Measured properties

Task: give the experimental result for CeRh (CrB type).
Answer: unit cell c = 4.15 Å

Task: give the experimental result for Y(BH4)3 (α (low-temperature, primitive cubic)).
Answer: unit cell a = 10.85 Å

Task: give the experimental result for Fe (Fm-3m, γ, fcc, high-temperature phase, above 912 °C).
Answer: unit cell a = 3.65 Å

Q: What unit cell has been measured for V17Ge31 (modified TiSi2 type)?
A: a = 5.9 Å, c = 83.67 Å.

Task: give the experimental result for VO2 (P42/mnm, rutile, metallic phase, above transition temperature).
Answer: unit cell a = 4.55 Å, c = 2.85 Å

Task: give the experimental result for Al3Ni (orthorhombic).
Answer: unit cell a = 6.61 Å, b = 7.37 Å, c = 4.81 Å

Q: What unit cell has been measured for TiCl3 (R-3, α, BiI3 type)?
A: a = 6.12 Å, c = 17.5 Å.

Q: What unit cell has been measured for LiMgVO4 (spinel (high-pressure form))?
A: a = 8.27 Å.